Researchers measured Na3AlF6 (cryolite, average over AlF6 octahedron, for Al-F) and found that its bond length is 1.81 Å. When SiO2 (P3121, powder, α-quartz, shorter of two Si-O distances, for Si-O, 296 K) is measured, the bond length is 1.609 Å. When Zn4S0.5Se0.5(BO2)6 (powder, boralite (sodalite type), average, S and Se randomly share one site, for Zn-(S,Se)) is measured, the bond length is 2.3184 Å. When Na4Cr(CN)6(H2O)10 (P21/c, for C-N, 173 K) is measured, the bond length is 1.156 Å. When PtS2 (CdX2 type, for Pt-S) is measured, the bond length is 2.34 Å. When N2H5N3 (P21/c, mean within azide group, for N-N) is measured, the bond length is 1.17 Å. Researchers measured Be(NO3)2(H2O)4 (I-42d, shorter of two distinct bonds, for N-O) and found that its bond length is 1.24 Å. When Cr(NH3)6MnF6 (for Cr-N) is measured, the bond length is 2.067 Å. Researchers measured K3H(TiO)4(SiO4)3(H2O)4 (powder, pharmacosiderite, to water oxygens, 4 bonds, for K-O) and found that its bond length is 3.17 Å. When AmSe (Fm-3m, NaCl type (B1), for Am-Se) is measured, the bond length is 2.91 Å. Researchers measured Ba4Sb4Se11 (one of two distinct Se-Se pairs, for Se-Se) and found that its bond length is 2.368 Å. When As (for As-As) is measured, the bond length is 2.52 Å. When Nb3I8 (R-3m, β, within Nb3 triangle, for Nb-Nb) is measured, the bond length is 3 Å. Researchers measured NaCa2Al5Si5O20(H2O)6 (Pnna, thomsonite, mean over tetrahedron, Al3 site, for Al-O) and found that its bond length is 1.741 Å. When CrCl2 (rutile type, the four equal bonds of the octahedron, for Cr-Cl) is measured, the bond length is 2.393 Å. Researchers measured C (amorphous, film, ta-C, for C-C) and found that its bond length is 1.52 Å. Researchers measured NbS3 (distorted ZrSe3 type, paired Nb atoms along b-axis, for Nb-Nb) and found that its bond length is 3.04 Å. Researchers measured VO2 (monoclinic, short metal-metal separation in chain along c, for V-V) and found that its bond length is 2.62 Å. When ZnCO3 (R-3c, smithsonite, for Zn-O) is measured, the bond length is 2.1167 Å. When ZnFe2O4 (for Fe-O) is measured, the bond length is 2.04 Å. When Al2Si4O10(OH)2 (P-1, pyrophyllite, mean of six, for Al-O) is measured, the bond length is 1.912 Å. Researchers measured Sb2O3 (orthorhombic, shortest Sb(III)-O distance, for Sb-O) and found that its bond length is 1.977 Å. When CrS (four short bonds of 4+2 coordination, for Cr-S) is measured, the bond length is 2.45 Å. When NaH2PO4 (hydrogen bond with O-O 2.485 A, for O-H) is measured, the bond length is 1.04 Å.